Reported measurements

## Si (polycrystal, substitutional dopant, for As)
Measured results
activation energy of diffusion: 348.1 kJ/mol

## Au0.447Cu0.553 (interdiffusion, for Cu, 659 to 827 K)
Measured results
activation energy of diffusion: 173.2 kJ/mol

## Al2O3 (for Al)
Measured results
activation energy of diffusion: 478 kJ/mol

## Ni (chemical diffusion, 0 to <1 at% Si, for Si, 1373 to 1473 K)
Measured results
activation energy of diffusion: 258.5 kJ/mol